Measured properties

Experiments find that Er(IO3)3 (4f, ionization energy from vacuum level, main peak, for Er) has a core-level binding energy of 17.5 eV.
Experiments find that CeFe4Sb12 (3d5/2, for Sb) has a core-level binding energy of 528 eV.
Experiment gives Zr (Zr 3d5/2, for Zr) a core-level binding energy of 178.5 eV.
Experiment gives Ag90Pd10 (3d5/2, for Pd) a core-level binding energy of 334.9 eV.
Experiment gives Ir (4d5/2, for Ir) a core-level binding energy of 295 eV.
Experiment gives Ca10(PO4)6(OH)2 (film, hydroxyapatite, 2p3/2, C 1s at 285.0 eV, for Ca) a core-level binding energy of 347.8 eV.
Experiments find that CrCl3 (2p3/2, for Cr) has a core-level binding energy of 577.8 eV.
Experiment gives B2O3 (1s, for B) a core-level binding energy of 193.1 eV.
Experiment gives Ru (3p1/2, for Ru) a core-level binding energy of 483 eV.
Experiments find that SiN1.11 (amorphous, film, N 1s peak maximum, hydrogenated film, referenced to Ar 2p3/2 set at 242 eV, for N) has a core-level binding energy of 397.6 eV.
Experiments find that SiC (F-43m, 3C, 2p, for Si) has a core-level binding energy of 100.3 eV.
Experiment gives Y0.95Ca0.05MnO3 (3d5/2, C 1s at 284.8 eV, for Y) a core-level binding energy of 156.4 eV.